Values from experiment

[lab-measured] PbSeO4 (monoclinic): monoclinic angle β = 103.14 °
[lab-measured] TbCs(PO3)4 (type VI): monoclinic angle β = 100 °
[lab-measured] Cu4O(SeO3)3 (monoclinic): monoclinic angle β = 90.49 °
[lab-measured] Na3NbO4 (monoclinic): monoclinic angle β = 121.5 °
[lab-measured] TiS3 (ZrSe3 type): monoclinic angle β = 97.32 °
[lab-measured] RhAs2 (arsenopyrite, 298 K): monoclinic angle β = 114.33 °
[lab-measured] Pu (β (monoclinic), 463 K): monoclinic angle β = 92.13 °
[lab-measured] Na5Fe3F14 (β, 298 K): monoclinic angle β = 90 °
[lab-measured] La2(WO4)3: monoclinic angle β = 110.1 °
[lab-measured] Ca5(SiO4)2F2: monoclinic angle β = 109.09 °
[lab-measured] KSb (LiAs type): monoclinic angle β = 115.17 °
[lab-measured] UO2MoO4(H2O)4 (umohoite): monoclinic angle β = 94 °